Values from experiment

Researchers measured HgS (cinnabar) and found that its density is 8170 kg/m³.
When Tb(OH)3 (P63/m, hexagonal) is measured, the density is 5660 kg/m³.
Researchers measured Ce (298 K) and found that its density is 6770 kg/m³.
Researchers measured Pa (polycrystal, 500 K) and found that its density is 15300 kg/m³.
When Zr0.85Y0.15O1.925 (theoretical density from lattice constants, 298 K) is measured, the density is 5940 kg/m³.
Researchers measured Fe (100 K) and found that its density is 7900 kg/m³.
Researchers measured Th2N3 (La2O3 type) and found that its density is 10400 kg/m³.
Researchers measured Fe (polycrystal, commercial-purity Armco iron) and found that its density is 7890 kg/m³.